{"formula": "Na2SO4 (at 589 nm, least principal value)", "source": "measured", "refractive index": 1.4669}
{"formula": "TlBr0.457I0.543 (at 643.8 nm, 298 K)", "source": "measured", "refractive index": 2.5645}
{"formula": "Cu2Ca2Si3O10(H2O)2 (P21/m, at 589 nm, kinoite, middle principal value)", "source": "measured", "refractive index": 1.665}
{"formula": "ZnCO3 (R-3c, at 589 nm, calcite type, in the basal plane)", "source": "measured", "refractive index": 1.848}
{"formula": "ZrSiO4 (zircon, red light, along c)", "source": "measured", "refractive index": 1.97}
{"formula": "InSb (at 488 nm, 298 K)", "source": "measured", "refractive index": 3.5}
{"formula": "(NH4)2MnCl4(H2O)2 (at 589 nm, along c)", "source": "measured", "refractive index": 1.607}
{"formula": "Na2Si2O5 (at 589 nm, α, high-temperature orthorhombic, greatest principal value)", "source": "measured", "refractive index": 1.518}
{"formula": "Al2O3 (sapphire, Cr-doped (ruby), along c)", "source": "measured", "refractive index": 1.7556}
{"formula": "Cr5Si3 (film, at 210.1 nm, polycrystalline film)", "source": "measured", "refractive index": 1.311}
{"formula": "(PbO)3(UO3)5(P2O5)2(H2O)12 (at 589 nm, dewindtite, least principal value)", "source": "measured", "refractive index": 1.762}
{"formula": "BN (h-BN, in the visible, along c)", "source": "measured", "refractive index": 1.65}
{"formula": "TiO2 (Pbca, at 598 nm, brookite, least principal value, 298 K)", "source": "measured", "refractive index": 2.583}
{"formula": "TiO2 (I41/amd, film, at 632 nm, anatase, N-doped, CVD film at atmospheric pressure)", "source": "measured", "refractive index": 1.96}
{"formula": "InSb (at 800 nm)", "source": "measured", "refractive index": 4.47}
{"formula": "MgSO4(H2O)4 (at 589 nm, least principal value)", "source": "measured", "refractive index": 1.49}
{"formula": "GaAs (F-43m, at 10000 nm, zincblende)", "source": "measured", "refractive index": 3.2}
{"formula": "Mn7SbAsO12 (at 589 nm, manganostibite, least principal value)", "source": "measured", "refractive index": 1.92}
{"formula": "MgF2 (at 1080 nm, along c)", "source": "measured", "refractive index": 1.39}
{"formula": "CaSiO3 (at 589 nm, β, wollastonite, middle principal value)", "source": "measured", "refractive index": 1.629}
{"formula": "CoSO4(H2O)5 (at 589 nm, triclinic, middle principal value)", "source": "measured", "refractive index": 1.548}
{"formula": "SrWO4 (at 589 nm, tetragonal, in the basal plane)", "source": "measured", "refractive index": 1.8618}
{"formula": "K2UO2(SO4)2(H2O)2 (at 580 nm, greatest principal value)", "source": "measured", "refractive index": 1.57}
{"formula": "(NH4)2Ca(SO4)2(H2O) (P21/m, at 589 nm, koktaite, middle principal value)", "source": "measured", "refractive index": 1.532}
{"formula": "KAl3Si3O10(OH)2 (muscovite, 293 K)", "source": "measured", "refractive index": 1.58}
{"formula": "CdTe (at 14000 nm)", "source": "measured", "refractive index": 2.637}
{"formula": "Au (film, at 450 nm)", "source": "measured", "refractive index": 1.4}
{"formula": "Sc2O3 (film, approximate, at midpoint of transparency range)", "source": "measured", "refractive index": 1.86}
{"formula": "Li(N2H5)BeF4 (at 577 nm, along a, 298 K)", "source": "measured", "refractive index": 1.3999}
{"formula": "Mn4Al2(OH)12CO3(H2O)3 (at 589 nm, least principal value)", "source": "measured", "refractive index": 1.547}
{"formula": "LiInSe2 (at 1000 nm, as-grown crystal, n_Z, greatest principal value)", "source": "measured", "refractive index": 2.3486}
{"formula": "SiO2 (at 589 nm, quartz, mean refractive index)", "source": "measured", "refractive index": 1.54}